The conduction band of Ti0.95Zr0.05O2 lies approximately 2.81 eV above its valence band.

Bi2Fe4O9's band gap is approximately 2.1 eV.